Reported measurements

compound, source, resistivity [μΩ cm]
"TiSi2 (film, co-sputtered, on n+ polysilicon, 300 K)", measured, 25
"HfB2 (probably sintered sample, 298 K)", measured, 11
"Sn (electrical conductivity, 473 K)", measured, 22
Fe (thermocouple-grade wire), measured, 10
Fe (1253 K), measured, 123
"Rb (Im-3m, bcc, ideal resistivity, impurity part subtracted, 273.15 K)", measured, 12
"La2Mo2O7 (conductivity, along b, 300 K)", measured, 58800
"Co (electrical conductivity, 293 K)", measured, 5.7
"GdBa2Cu3O7 (film, normal state, c-axis oriented epitaxial film, 100 K)", measured, 66
"TiN (film, deposited film, may depend on deposition, 293 K)", measured, 25
W2B5 (298 K), measured, 22
"Cd (P63/mmc, close-packed hexagonal, 295 K)", measured, 7.3